Measurements on Na2SO4 (orthorhombic) yield a unit cell of a = 5.86 Å, b = 12.3 Å, c = 9.82 Å.

Measurements on CuAlSe2 (I-42d, chalcopyrite, 298 K) yield a unit cell of a = 5.62 Å, c = 10.92 Å.

By experiment, one obtains for SiC (R3m, 33R) a unit cell of c = 82.5 Å.

By experiment, one obtains for H2(UO2)2(AsO4)2(H2O)8 (P4/nmm, troegerite, synthetic) a unit cell of a = 7.16 Å, c = 8.8 Å.